| formula | diffusion coefficient [cm²/s], experimental |
|---|---|
| Cu0.83Ni0.17 (partial (intrinsic) chemical diffusion coefficient, for Ni, 1333 K) | 1.7e-10 |
| MgO (for Ni, 1673 K) | 9e-12 |
| Si (effective, P-doped 8e14 cm-3, intrinsic at temperature, for Fe, 973 K) | 4e-07 |
| SiO2 (amorphous, for B, 1273 K) | 1e-18 |
| GaAs (approximate, at typical epitaxial growth temperatures, for Be, 773 to 873 K) | 3e-16 |
| AgI (interdiffusion, about 5 mol% concentration difference, for Li, 523 K) | 1.1e-05 |
| CuI (α, for Cu, 834 K) | 3.5e-05 |
| Si (for Sb, 1373 K) | 3.2e-14 |
| MgH2 (for H, 673 K) | 1.5e-12 |
| FeO (wustite, for S, 1273 K) | 3.1e-08 |
| K0.0103Na0.9897 (polycrystal, for Na, 273 K) | 2.12e-09 |
| Ta (for H, 473 K) | 1.5e-05 |